Reported measurements

By experiment, one obtains for LiPO3 (monoclinic) a unit cell of a = 16.49 Å, b = 5.427 Å, c = 13.12 Å.
By experiment, one obtains for CaY2Mg2Ge3O12 (Ia-3d, garnet) a unit cell of a = 12.307 Å.
By experiment, one obtains for Pb (Fm-3m, fcc, 298 K) a unit cell of a = 4.9 Å.
Measurements on Pb2Br2CO3 (P4/mbm, phosgenite type) yield a unit cell of a = 8.354 Å, c = 9.074 Å.
Measurements on HfNiSi (Co2Si type) yield a unit cell of a = 6.39 Å, b = 3.89 Å, c = 7.2 Å.
By experiment, one obtains for RbC60 (Fm-3m, fcc rocksalt structure, 473 K) a unit cell of a = 14.08 Å.
By experiment, one obtains for GeSn0.5Pb1.5Se3S (cubic high-temperature Pb2GeS4 type) a unit cell of a = 14.428 Å.
By experiment, one obtains for Al14P14Pt72 (P4/mmm, powder, TlAsPd5 type) a unit cell of a = 3.896 Å, c = 6.818 Å.